Values from experiment

PrPt2 by measurement -> Curie temperature 7.7 K
CrTe (P63/mmc, NiAs type, approximate) by measurement -> Curie temperature 340 K
Co0.579Al0.421 (Pm-3m, B2) by measurement -> Curie temperature 426 K
UFeO4 by measurement -> Curie temperature 47 K